Measured properties

According to lab measurements, VSi2 (P6222, C40) has a density of 4.62 g/cm³.
In the laboratory, Sr14Pb5Ge11Se44 (hexagonal, calculated from X-ray cell) shows a density of 5.17 g/cm³.
According to lab measurements, MoO2F2 has a density of 3.5 g/cm³.
According to lab measurements, PuO2 (Fm-3m, fluorite, X-ray density for Pu atomic weight 244) has a density of 11.662 g/cm³.
According to lab measurements, Al(OH)3 (gibbsite) has a density of 2.39 g/cm³.
In the laboratory, H2O (P63/mmc, ice Ih, 153.15 K) shows a density of 0.9304 g/cm³.
In the laboratory, NaBF3(OH) (hexagonal, 293 K) shows a density of 2.46 g/cm³.
According to lab measurements, Mg(BrO3)2(H2O)6 has a density of 2.289 g/cm³.
According to lab measurements, CoAsS (cobaltite) has a density of 6.3 g/cm³.
According to lab measurements, Zn8(BeSiO4)6S2 (genthelvite) has a density of 3.66 g/cm³.
In the laboratory, K4Mn0.5Cd0.5Cl6 (293 K) shows a density of 2.411 g/cm³.
According to lab measurements, Li1.5V3O8 has a density of 3.49 g/cm³.
According to lab measurements, Mg0.85Fe0.15SiO3 (pyroxene, natural crystal, En85) has a density of 3.34 g/cm³.
According to lab measurements, Eu2Ge3Se9 has a density of 5.18 g/cm³.
According to lab measurements, NaAlSi2O6 (jadeite) has a density of 3.32 g/cm³.
According to lab measurements, Lu2SiO5 has a density of 7.4 g/cm³.
According to lab measurements, Fe2(MoO4)3(H2O)7 (ferrimolybdite) has a density of 2.99 g/cm³.
In the laboratory, Bi2Te2S (tetradymite) shows a density of 7.4 g/cm³.
In the laboratory, Na4ClSi9Al3O24 (I4/m, marialite) shows a density of 2.55 g/cm³.
According to lab measurements, Cu2MnGeSe4 (orthorhombic, calculated from lattice parameters) has a density of 5.29 g/cm³.
In the laboratory, P4O6 (monoclinic, 293 K) shows a density of 2.136 g/cm³.
According to lab measurements, CaTi(SiO4)O (sphene, mineral, listed as specific gravity) has a density of 3.5 g/cm³.
In the laboratory, Na3Fe(SO4)3(H2O)3 (ferrinatrite) shows a density of 2.6 g/cm³.
According to lab measurements, CaHAsO4 (P-1, weilite, measured specific gravity) has a density of 3.48 g/cm³.
In the laboratory, Al (polycrystal, hard drawn, electrical conductor grade) shows a density of 2.7 g/cm³.
In the laboratory, FeAl(PO4)(OH)2(H2O) (childrenite, given as specific gravity, natural mineral) shows a density of 3.2 g/cm³.
In the laboratory, Zn3(PO4)2(H2O)4 (β) shows a density of 3.03 g/cm³.
According to lab measurements, Ca2NaMg5(AlSi7O22)(OH)2 (edenite) has a density of 3 g/cm³.
According to lab measurements, KNH2 has a density of 1.65 g/cm³.
In the laboratory, Na21MgCl3(SO4)10 (d'ansite) shows a density of 2.65 g/cm³.
According to lab measurements, NH4Al(SO4)2(H2O)12 (Pa-3, tschermigite, measured specific gravity) has a density of 1.645 g/cm³.
In the laboratory, Na8(Al6Si6O24)(SO4)(H2O) (nosean, calculated from X-ray cell) shows a density of 2.21 g/cm³.